Pd80Si20 (amorphous) | lab-measured | Vickers hardness 490 kgf/mm²
Ti72.75Al25Sc2.25 (P63/mmc, polycrystal, DO19, homogenised, 300 g load) | lab-measured | Vickers hardness 293 kgf/mm²
ThSi2 (I41/amd, ThSi2 type (tetragonal)) | lab-measured | Vickers hardness 1120 kgf/mm²
Tb ((10-10) face) | lab-measured | Vickers hardness 30 kgf/mm²
Ru (P63/mmc, hcp, annealed) | lab-measured | Vickers hardness 240 kgf/mm²
ZrC (microhardness, HV 0.05 load) | lab-measured | Vickers hardness 2700 kgf/mm²
AlN (approximate value) | lab-measured | Vickers hardness 1225 kgf/mm²
B | lab-measured | Vickers hardness 2646 kgf/mm²
Zr (polycrystal, recrystallised, HV 10) | lab-measured | Vickers hardness 154 kgf/mm²
NbBe12 (2.5 kg load, 298 K) | lab-measured | Vickers hardness 500 kgf/mm²
PbS (Fm-3m, galena, 100 g load, polished with gamma-alumina on lead lap) | lab-measured | Vickers hardness 76 kgf/mm²
TiO2 (P42/mnm, rutile, mean for natural mineral) | lab-measured | Vickers hardness 1046 kgf/mm²
Cu | lab-measured | Vickers hardness 40 kgf/mm²
Nb3Al (polycrystal, about 100% dense, grain size about 200 nm) | lab-measured | Vickers hardness 1073 kgf/mm²
MnS (Fm-3m, NaCl type, approximate value, 203 K) | lab-measured | Vickers hardness 185 kgf/mm²
Fe0.9869Rh0.0131 (300 K) | lab-measured | Vickers hardness 90 kgf/mm²
WC | lab-measured | Vickers hardness 1620 kgf/mm²
Pt (fcc, annealed, typical value, 298 K) | lab-measured | Vickers hardness 48 kgf/mm²
Nb (commercial purity, approximate) | lab-measured | Vickers hardness 84 kgf/mm²
Ta (bcc, annealed) | lab-measured | Vickers hardness 100 kgf/mm²
Ni (polycrystal, annealed) | lab-measured | Vickers hardness 125 kgf/mm²
VC | lab-measured | Vickers hardness 2480 kgf/mm²
Ni (polycrystal, 10 um grain size) | lab-measured | Vickers hardness 140 kgf/mm²
Al2O3 (ceramic, 99.5% purity, 500 g load) | lab-measured | Vickers hardness 1600 kgf/mm²
NbB2 | lab-measured | Vickers hardness 2100 kgf/mm²
Al2O3 (approximate value, abrasive grain) | lab-measured | Vickers hardness 2100 kgf/mm²
Ta0.9488W0.0512 (polycrystal, annealed powder-metallurgy wire, 298 K) | lab-measured | Vickers hardness 150 kgf/mm²
Pt0.9367Co0.0633 (polycrystal, solution treated and water quenched) | lab-measured | Vickers hardness 97 kgf/mm²
Au (Fm-3m, fcc, annealed) | lab-measured | Vickers hardness 22 kgf/mm²
Al2O3 (ceramic, 2 kg load, alumina matrix containing 10 vol% WC-Co inclusions, sintered at 1450 C) | lab-measured | Vickers hardness 1866 kgf/mm²
Ta0.99O0.01 (oxygen in solution in Ta, from smoothed data) | lab-measured | Vickers hardness 250 kgf/mm²
MgO (873 K) | lab-measured | Vickers hardness 220 kgf/mm²